LaS1.376 (cation-deficient R3-xS4 phase, metallic conduction, 323 K) | measured | resistivity 600 μΩ cm
Nb0.9Hf0.1 (drawn wire annealed at 1400 C) | measured | resistivity 22 μΩ cm
Rh (fcc, 293 K) | measured | resistivity 4.6 μΩ cm
Ti (α (hcp), 273 K) | measured | resistivity 39 μΩ cm
Al (electrical conductivity) | measured | resistivity 2.7 μΩ cm
U (polycrystal, 373.2 K) | measured | resistivity 35 μΩ cm
Pt0.552Rh0.448 (30 wt% Rh) | measured | resistivity 19 μΩ cm
Pd (film, 100 nm e-beam evaporated film on glass) | measured | resistivity 12 μΩ cm
Sn (electrical conductivity, 298 K) | measured | resistivity 11 μΩ cm
Al (conductivity) | measured | resistivity 2.8 μΩ cm
Pt (electrical conductivity, 273 K) | measured | resistivity 10 μΩ cm
Th (ideal, residual resistivity subtracted, 80 K) | measured | resistivity 3.3 μΩ cm
Ag (printed as conductivity, 298 K) | measured | resistivity 1.6 μΩ cm
Au (ideally pure element, intrinsic part, 80 K) | measured | resistivity 0.46 μΩ cm
K (printed as conductivity, 273 K) | measured | resistivity 6.1 μΩ cm
Cu (fcc, 293 K) | measured | resistivity 1.7 μΩ cm